Reported measurements

Er2Zr2O7 (ceramic, fluorite, corrected to full density, 673 K) by measurement -> thermal conductivity 1.27 W/(m K)
GaAs (100 K) by measurement -> thermal conductivity 200 W/(m K)
Bi (polycrystal, 298 K) by measurement -> thermal conductivity 7.92 W/(m K)
Si (cubic) by measurement -> thermal conductivity 153 W/(m K)
AgBr (298 K) by measurement -> thermal conductivity 0.9 W/(m K)
CoF2 (rod axis 26 degrees from c-axis, 80 K) by measurement -> thermal conductivity 25 W/(m K)
Pt (80 K) by measurement -> thermal conductivity 82.32 W/(m K)
Mo2C (hexagonal) by measurement -> thermal conductivity 22 W/(m K)
UN (cubic) by measurement -> thermal conductivity 12.5 W/(m K)
ZnSe (polycrystal, CVD) by measurement -> thermal conductivity 18 W/(m K)
ZnSb (p-type, 473 K) by measurement -> thermal conductivity 1.7 W/(m K)
HgCl2 (sample pressed at 8000 atm, 273 K) by measurement -> thermal conductivity 1.3 W/(m K)
Ba8Ga16Ge30 (Pm-3n, polycrystal, type-I clathrate, n-type, nominal composition, arc-melted and annealed, 298 K) by measurement -> thermal conductivity 2.1 W/(m K)
CdS (along c, 150 K) by measurement -> thermal conductivity 43 W/(m K)
Zr by measurement -> thermal conductivity 23.7 W/(m K)
CaO (cubic, 1273 K) by measurement -> thermal conductivity 7.18 W/(m K)